Measured properties

[experimental] Ba0.5Sr0.5Nb2O6 (tungsten bronze, along c): static permittivity = 500
[experimental] Sr(Eu0.5Ta0.5)O3 (ceramic, at microwave frequency): static permittivity = 30
[experimental] Ca0.3Li0.14Sm0.42TiO3 (ceramic, microwave frequency): static permittivity = 92
[experimental] TiO2 (P42/mnm, rutile, along a): static permittivity = 87
[experimental] SiO2 (α, along c, 298 K): static permittivity = 4.6
[experimental] Li3AlB2O6 (ceramic, at 16.9 GHz, sintered at 700 C): static permittivity = 4.9
[experimental] BaTiO3 (along c): static permittivity = 120
[experimental] Al2O3 (α, lightly Cr-doped (ruby), below 1 GHz, along c, 293 K): static permittivity = 12
[experimental] Si (average low-frequency value, 298 K): static permittivity = 12
[experimental] Ca0.6La0.267TiO3 (ceramic, at microwave frequency): static permittivity = 109
[experimental] SiC (P63mc, 6H, along c, 300 K): static permittivity = 10
[experimental] Ba(Yb0.5Ta0.5)O3 (ceramic, microwave frequency): static permittivity = 40
[experimental] BaMnF4 (at 100 MHz, along b, 298 K): static permittivity = 15
[experimental] NH4H2AsO4 (unclamped, along c): static permittivity = 14
[experimental] BaTiO3 (ceramic, poled, along poling axis, constant stress): static permittivity = 1900
[experimental] SiO2 (amorphous, film, vacuum-deposited): static permittivity = 4
[experimental] LiCl: static permittivity = 11
[experimental] Pb(BO2)2 (amorphous, glass): static permittivity = 18
[experimental] Bi3.9Ti2.85W0.15O12 (ceramic, Fe2O3 added, 298 K): static permittivity = 157
[experimental] Sr2.4Ca0.6Ti2O7 (ceramic, at 2.5 GHz): static permittivity = 58
[experimental] CdTe (300 K): static permittivity = 11
[experimental] Ca2B6O11(H2O)5 (colemanite, tensor component 11, at 1 kHz, along a, 293 K): static permittivity = 20
[experimental] GaSb (F-43m, zincblende): static permittivity = 15
[experimental] Al0.45Y1.55O3 (film, at 10 kHz, solution-processed, annealed at 400 C, 298 K): static permittivity = 20
[experimental] BaTiO3 (tetragonal, stress or strain condition not marked, along c): static permittivity = 170
[experimental] ZnO (unclamped, along c, 298 K): static permittivity = 11
[experimental] LiNbO3 (trigonal (3m), clamped, along c): static permittivity = 29
[experimental] LiTaO3 (effective value for high-frequency thickness-mode transducer, along a): static permittivity = 41
[experimental] Ba2NaNb5O15 (orthorhombic tungsten bronze, along a, 298 K): static permittivity = 242
[experimental] PbFe0.5Nb0.5O3 (ceramic, perovskite, at 1 kHz, 93.9% dense, sintered at 1150 C, 298 K): static permittivity = 4830
[experimental] Al2O3 (ceramic, 99.7% pure, at 1 MHz, 298 K): static permittivity = 10
[experimental] Sm0.5Li0.15Na0.35TiO3 (ceramic, at 10 GHz): static permittivity = 95